Laboratory data

Experiment gives BaCO3 (witherite, specific gravity) a density of 4.3 g/cm³.
Experiments find that Gd2O2S (powder, Tb-doped phosphor) has a density of 7.3 g/cm³.
Experiments find that KMgF3 (Pm-3m, perovskite, 293 K) has a density of 3.1 g/cm³.
Experiment gives Na2Cu(CO3)2(H2O)3 (chalconatrite) a density of 2.3 g/cm³.
Experiments find that Lu2SiO5 (Ce-doped scintillator (LSO)) has a density of 7.3 g/cm³.
Experiments find that NaAlH4 (experimental density, tetragonal) has a density of 1.3 g/cm³.
Experiment gives K8H6(SO4)7 (misenite) a density of 2.3 g/cm³.
Experiment gives AlBr3(H2O)6 a density of 2.5 g/cm³.
Experiment gives Y3Al5O12 (Ce-doped) a density of 4.6 g/cm³.
Experiments find that Cu(N3)2 (orthorhombic) has a density of 2.6 g/cm³.
Experiments find that In2O3 (Ia-3, cubic, Tl2O3 type) has a density of 7.1 g/cm³.
Experiment gives Ag (rounded to integer) a density of 10 g/cm³.
Experiments find that SiO2 (C2/c, coesite, approximate value) has a density of 2.9 g/cm³.
Experiment gives ZrSiO4 (zircon, specific gravity, high type) a density of 4.7 g/cm³.
Experiments find that K3Cr(CN)6 (orthorhombic) has a density of 1.7 g/cm³.
Experiment gives H2O (I41/amd, ice VIII, 110 K) a density of 1.5 g/cm³.
Experiment gives Al2SiO4F2 (topaz, natural, some OH for F) a density of 3.5 g/cm³.
Experiments find that NaMnF3 has a density of 3.5 g/cm³.
Experiments find that Ni (fcc, X-ray density from lattice constant and atomic weight, 293 K) has a density of 8.9 g/cm³.
Experiments find that K (0 K) has a density of 0.91 g/cm³.
Experiments find that Pb (face-centered cubic, 293 K) has a density of 11 g/cm³.
Experiments find that SrSeO4 (orthorhombic, 298 K) has a density of 4.2 g/cm³.
Experiment gives Na2Sr3Zr(CO3)6(H2O)3 (P1, weloganite) a density of 3.2 g/cm³.
Experiments find that Na3Li3Al2F12 (cryolithionite) has a density of 2.8 g/cm³.
Experiment gives B4C (R-3m, powder, X-ray density, 293 K) a density of 2.5 g/cm³.
Experiments find that V2Si (288 to 298 K) has a density of 5.5 g/cm³.
Experiment gives TlGaGe3S8 (monoclinic, calculated from lattice parameters) a density of 3.7 g/cm³.
Experiment gives CaSO4 (anhydrite, specific gravity) a density of 3 g/cm³.
Experiment gives Pb3Sb8S15 (C2/c, fülöppite, calculated from X-ray cell) a density of 5.2 g/cm³.
Experiments find that Cu (0 K) has a density of 9 g/cm³.
Experiment gives Ca(Ni0.33Ta0.67)O3 (perovskite-type) a density of 6.3 g/cm³.
Experiment gives La2S3 (hexagonal, 284 K) a density of 4.9 g/cm³.